According to lab measurements, BiFeO3 (extrapolated saturation, flux-grown, hexagonal indices, along [001], 298 K) has a spontaneous polarisation of 100 μC/cm².
According to lab measurements, PbZr0.53Ti0.47O3 (film, perovskite, doped with 2 at% Nb, fired at 650 C) has a spontaneous polarisation of 22 μC/cm².
According to lab measurements, SbSI (film, thin film) has a spontaneous polarisation of 1.2 μC/cm².
In the laboratory, KH2PO4 (along c, 96 K) shows a spontaneous polarisation of 4.75 μC/cm².
According to lab measurements, LiNbO3 (stoichiometric, 300 K) has a spontaneous polarisation of 70 μC/cm².
In the laboratory, KH2PO4 shows a spontaneous polarisation of 4.9 μC/cm².
According to lab measurements, Bi4Ti3O12 (monoclinic B1a1, along a, 298 K) has a spontaneous polarisation of 50 μC/cm².
According to lab measurements, BaMgF4 (along a) has a spontaneous polarisation of 7.7 μC/cm².
According to lab measurements, K10Sr44Nb102O304 (295 K) has a spontaneous polarisation of 25 μC/cm².
According to lab measurements, SbSI (288 K) has a spontaneous polarisation of 12 μC/cm².
In the laboratory, BiFeO3 (distorted perovskite) shows a spontaneous polarisation of 100 μC/cm².
According to lab measurements, BiFeO3 (saturation polarisation, approximate) has a spontaneous polarisation of 100 μC/cm².
According to lab measurements, Ba0.27Sr0.73Nb2O6 (300 K) has a spontaneous polarisation of 17 μC/cm².
According to lab measurements, KH2PO4 (saturation value) has a spontaneous polarisation of 5.3 μC/cm².
In the laboratory, PbTiO3 (perovskite, 500 K) shows a spontaneous polarisation of 52 μC/cm².
In the laboratory, PbTiO3 (P4mm, tetragonal perovskite, along c, 298 K) shows a spontaneous polarisation of 75 μC/cm².